Laboratory data

K7Hg31 (Ba7Hg31 type, hexagonal) | measured | unit cell a = 10.85 Å, c = 10.21 Å
NaPb (tI64) | measured | unit cell a = 10.58 Å, c = 17.746 Å
Ca3Cu3(PO4)4 (monoclinic) | measured | unit cell a = 17.619 Å, b = 4.899 Å, c = 8.917 Å
Co2C (orthorhombic) | measured | unit cell a = 2.904 Å, c = 4.368 Å
Dy2Fe2Si2C | measured | unit cell a = 10.581 Å, b = 3.912 Å, c = 6.734 Å
Si3N4 (β) | measured | unit cell a = 7.606 Å
MgTe (P63mc, wurtzite) | measured | unit cell a = 4.529 Å
K3EuSi6O15(H2O)2 | measured | unit cell a = 14.852 Å, b = 15.902 Å, c = 7.243 Å
UBi (Fm-3m, NaCl type) | measured | unit cell a = 6.36 Å
C (P63/mmc, graphite, 288 K) | measured | unit cell a = 2.461 Å, c = 6.708 Å
SmFeNi3B (P6/mmm, CeCo4B type, 298 K) | measured | unit cell c = 6.953 Å
Li (P63/mmc, β (A3, hcp), below 78 K) | measured | unit cell a = 3.111 Å
Ca4In2N (tetragonal) | measured | unit cell c = 29.102 Å
CrSi2 (C40 (CrSi2 type)) | measured | unit cell a = 4.43 Å, c = 6.365 Å
YH2 (film, fcc β-phase) | measured | unit cell a = 5.2 Å
Nb0.77Hf0.23 (cubic, annealed at 1000 C and quenched) | measured | unit cell a = 3.34 Å
Cs3Cr2Cl9 (P63/mmc) | measured | unit cell a = 7.22 Å, c = 17.93 Å
Mg4Eu (P63/mmc, Mg4Sr type) | measured | unit cell a = 10.416 Å
Ce (δ, bcc) | measured | unit cell a = 4.11 Å
ZnO (film, Ag-implanted 0.25e17 ion/cm2, recovered unstrained crystallites, along c) | measured | unit cell c = 5.222 Å
CeMgZn2 (Fm-3m, polycrystal, Heusler-type cubic, 298 K) | measured | unit cell a = 7.023 Å
K0.27WO3 (powder, hexagonal tungsten bronze) | measured | unit cell a = 7.4 Å, c = 7.56 Å
SrRuO3 (distorted orthorhombic) | measured | unit cell a = 5.573 Å, b = 5.538 Å
Ti (P63/mmc, α (hcp)) | measured | unit cell a = 2.95 Å, c = 4.65 Å